Experimental results

composition	refractive index (measured)
BeAl2O4 (Pnma, chrysoberyl, alexandrite, lightly Cr-doped; typical value, 295 K)	1.74
SiO2 (amorphous, at 193 nm, 298 K)	1.6
BaY2F8 (at 1000 nm, monoclinic, average over directions)	1.51
Al2O3 (R-3c, at 1e+08 nm, sapphire, at 3 GHz microwave frequency, along c)	3.4
Mg1.32Fe0.68SiO4 (Pnma, at 589 nm, olivine, least principal value)	1.702
ZnSe (at 10600 nm)	2.405
K2Cu(SO4)2(H2O)6 (at 671 nm, middle principal value)	1.4834
Mg2(B6O7(OH)6)2(H2O)9 (P21/c, at 589 nm, admontite, middle principal value)	1.5